CdS (hexagonal 6mm, constant stress, in the basal plane, 298 K) was studied experimentally, and its static permittivity equals 9.35.